Laboratory data

## FeTe0.8S0.2 (polycrystal, zero resistivity, after treatment in red or white wine)
Experimental results
superconducting temperature: 7.8 K

## Cs0.32WO3 (hexagonal)
Experimental results
superconducting temperature: 1.12 K

## Nb0.79Si0.21 (Pm-3n, film, A15, metastable, electron-beam evaporated)
Experimental results
superconducting temperature: 9 K

## TlMo6Se8
Experimental results
superconducting temperature: 12.2 K

## V0.85Ti0.15 (Im-3m, bcc)
Experimental results
superconducting temperature: 7.02 K

## LiC2 (metastable, synthesised at 30-40 kbar and quenched)
Experimental results
superconducting temperature: 1.9 K

## Hg0.847Tl0.153
Experimental results
superconducting temperature: 4.1 K

## HgBa2Ca3Cu4O10 (Hg-1234)
Experimental results
superconducting temperature: 130 K